Reported measurements

By experiment, one obtains for CuInS2 (77 K) a band gap of 1.55 eV.
Measurements on Kr (solid, optical absorption, 20 K) yield a band gap of 11.7 eV.
By experiment, one obtains for HgS (α) a band gap of 2.1 eV.
By experiment, one obtains for GaN (F-43m, zincblende, Varshni fit extrapolated to 0 K, 0 K) a band gap of 3.2 eV.
Measurements on Ag6HgSiSe6 (orthorhombic γ-phase) yield a band gap of 1.0 eV.
Measurements on RbI (Fm-3m, rocksalt) yield a band gap of 6.1 eV.
Measurements on InN (direct, 0 K) yield a band gap of 0.69 eV.
Measurements on BaSnO3 (Pm-3m, cubic perovskite, La-doped) yield a band gap of 3.1 eV.
By experiment, one obtains for CuIn0.73Ga0.27Se2 (film) a band gap of 1.11 eV.
By experiment, one obtains for FeP2 (Pnnm, C18) a band gap of 0.4 eV.
By experiment, one obtains for GaSb (F-43m, zincblende, 300 K) a band gap of 0.78 eV.
By experiment, one obtains for ZnS (F-43m, zincblende, direct, 19 K) a band gap of 3.78 eV.